Reported measurements

- Ba0.2Sr0.8La4Ti4O15 (ceramic, at microwave frequency): static permittivity (experimental) 46.1
- Ba3ZnTa2O9 (ceramic, perovskite, microwave frequency, sintered at 1500 C): static permittivity (experimental) 29
- Ba2Ti9O20 (ceramic, 0.1 wt% MgO added, microwave frequency, sintered at 1300 C): static permittivity (experimental) 40.67
- NH4H2AsO4 (tetragonal, paraelectric, constant strain (clamped), along a): static permittivity (experimental) 74